Laboratory data

- NaBr (approximate, cation vacancy, for Na): vacancy migration energy (experimental) 84 kJ/mol
- NaBr (approximate, anion vacancy, for Br): vacancy migration energy (experimental) 113 kJ/mol
- KBr (approximate, cation vacancy, for K): vacancy migration energy (experimental) 64 kJ/mol
- AgBr (for Ag): vacancy migration energy (experimental) 30 kJ/mol